Reported measurements

compound & method & solid solubility [per cm³] \\
\hline
GaAs (for Hg, 1273 K) & experiment & 5e+17 \\
SiC ((000-1) face, for Ga, 2073 K) & experiment & 2.8e+18 \\
InAs (Zn and Se together, Zn/Se = 1:3, for Zn+Se, 1073 K) & experiment & 3.7e+20 \\
Si (at the melting point, oxygen-free float-zone silicon, for C) & experiment & 3.5e+17 \\
Si (for Sb, 1373 K) & experiment & 4.5e+19 \\
Ge (maximum, for In) & experiment & 7e+18 \\
Si (near-intrinsic Si, equilibrium with liquid phase, for Au, 1273 K) & experiment & 1.6e+16 \\
Si (doped with 2e19 cm-3 B, for Mn, 1311 K) & experiment & 1.2e+15 \\
InAs (maximum, for Cd, 1073 K) & experiment & 3.5e+19 \\
Si (total concentration, approximately constant over range, for P, 1273 to 1473 K) & experiment & 1e+21 \\
InAs (co-doped, Zn/S = 1:3, for Zn+S, 973 K) & experiment & 3.2e+20 \\
Si (maximum, for Ga, 1523 K) & experiment & 4e+19 \\
Si (some tabulated values extrapolated from lower temperatures, for As, 1473 K) & experiment & 2e+21 \\
Si (intrinsic at diffusion temperature, for Cr, 1313 K) & experiment & 1.1e+14 \\
Si (for B, 1173 K) & experiment & 1.1e+20 \\
Si (maximum, for Ta) & experiment & 1e+14 \\